Experimental results

- AgHgSI (low-temperature orthorhombic, X-ray density): density (measured) 6.68 g/cm³
- NaV2O4F (Pmmn, directly measured density): density (measured) 3.5 g/cm³
- Pr2(SO4)3(H2O)8 (C2/c, monoclinic): density (measured) 2.827 g/cm³
- MgSiO3 (Pbca, enstatite (orthorhombic), theoretical density from lattice parameters): density (measured) 3.21 g/cm³
- Ga (α, orthorhombic, 293 K): density (measured) 5.907 g/cm³
- CaWO4 (293 K): density (measured) 6.12 g/cm³
- NaClO3 (298 K): density (measured) 2.5 g/cm³
- K2Ca(SO4)2(H2O) (syngenite, printed as specific gravity): density (measured) 2.6 g/cm³
- SbF3 (Ama2, directly measured density): density (measured) 4.385 g/cm³
- Pb2As2S5 (dufrénoysite, natural mineral, specific gravity): density (measured) 5.553 g/cm³
- CuAl6(PO4)4(OH)8(H2O)4 (turquoise): density (measured) 2.9 g/cm³
- Ru (at STP): density (measured) 12.2 g/cm³